Reported measurements

## P (α-white (cubic), 298 K)
Experimental results
standard entropy: 42.3 J/(mol K)

## NbC (298 K)
Experimental results
standard entropy: 37.26 J/(mol K)

## CuTl4Te3 (298 K)
Experimental results
standard entropy: 433 J/(mol K)

## MoO3 (orthorhombic, 298 K)
Experimental results
standard entropy: 78 J/(mol K)

## Pb (cubic, 298 K)
Experimental results
standard entropy: 65 J/(mol K)

## As (α (grey), 298.15 K)
Experimental results
standard entropy: 35.1 J/(mol K)

## Ga2Te3 (298 K)
Experimental results
standard entropy: 222.7 J/(mol K)

## WC (hexagonal, 298 K)
Experimental results
standard entropy: 34.7 J/(mol K)

## CaSiO3 (wollastonite, 298 K)
Experimental results
standard entropy: 81.69 J/(mol K)

## TiO2 (rutile, 298 K)
Experimental results
standard entropy: 50.29 J/(mol K)

## Zn3(PO4)2 (298 K)
Experimental results
standard entropy: 237 J/(mol K)

## AgNO2 (298 K)
Experimental results
standard entropy: 128.2 J/(mol K)